Experimental results

When Al (fcc, 80 K) is measured, the resistivity is 0.245 μΩ cm.

When K (293 K) is measured, the resistivity is 6.8 μΩ cm.

When LaB6 (zone-refined, 300 K) is measured, the resistivity is 8.9 μΩ cm.

Researchers measured Ni (conductivity, bulk) and found that its resistivity is 6.67 μΩ cm.

Researchers measured Mg (given as electrical conductivity) and found that its resistivity is 4.55 μΩ cm.

Researchers measured TiSi2 (film, cosputtered alloy, sintered at 900 C) and found that its resistivity is 25 μΩ cm.

When La (P63/mmc, α, 298 K) is measured, the resistivity is 54 μΩ cm.

Researchers measured In (293 K) and found that its resistivity is 8.4 μΩ cm.

Researchers measured Be (800 K) and found that its resistivity is 20 μΩ cm.

Researchers measured Fe0.51Ni0.49 (polycrystal) and found that its resistivity is 50 μΩ cm.

When Zr (residual resistivity subtracted, 150 K) is measured, the resistivity is 17.6 μΩ cm.

Researchers measured Na (ideal, residual resistivity subtracted, 80 K) and found that its resistivity is 0.805 μΩ cm.